Measurements on SnP3 yield a melting point of 530 °C.

By experiment, one obtains for InAlCl4 a melting point of 268 °C.

Measurements on Ba(OH)2(H2O)8 yield a melting point of 72 °C.

Measurements on TaI5 (hexagonal) yield a melting point of 496 °C.